Laboratory data

composition & method & shear modulus [GPa] \\
\hline
LiIO3 & experiment & 22.4 \\
MgSiO3 (majorite) & experiment & 89.7 \\
SiO2 (quartz, isotropic polycrystalline average) & experiment & 45 \\
Ag (wire, 273 K) & experiment & 28.7 \\
MgAl2O4 (Fd-3m, spinel) & experiment & 108 \\
Ag (polycrystal) & experiment & 29.42 \\
Ag & experiment & 29.03 \\
W (along [100]) & experiment & 152 \\
CaMg(CO3)2 (R-3, dolomite, isotropic average, 298 K) & experiment & 45.7 \\
CaMgSi2O6 (diopside, average over crystal directions, 298 K) & experiment & 63.7 \\
Ca (isotropic aggregate, extrapolated to 0 K, averaged literature data, 0 K) & experiment & 7.85 \\
ZnO (isotropic average from single-crystal elastic constants, 298 K) & experiment & 45.5 \\
TiB2 (ceramic) & experiment & 241 \\
Ba (Im-3m, bcc (A2), 298 K) & experiment & 4.8 \\
Zr & experiment & 34.3 \\
SiC (α) & experiment & 200 \\
NaCl (Fm-3m, rock salt, Hill average of measured single-crystal elastic constants, 293 K) & experiment & 14.7 \\
Pt (Fm-3m, fcc) & experiment & 61 \\
Mg (maximum over crystal directions) & experiment & 17.9 \\
Nb & experiment & 37.7 \\
Mg & experiment & 17.36 \\
Ni & experiment & 83 \\
Cu (approximate value) & experiment & 45 \\
KCl (polycrystal, cubic, polycrystalline average calculated from single-crystal elastic data, 293 K) & experiment & 10 \\
MgAl7O11.5 (Fd-3m, spinel, 298 K) & experiment & 114.7 \\
Fe & experiment & 81.9 \\
Ni & experiment & 73 \\
Cu (along [111]) & experiment & 30.4 \\
Sn & experiment & 21 \\
ZnAl2O4 (Fd-3m, gahnite, Voigt-Reuss-Hill average) & experiment & 95.1 \\
Sn (approximate) & experiment & 16.7 \\
Mg1.82Fe0.18SiO4 (Pnma, olivine, isotropic average, 298 K) & experiment & 77.6 \\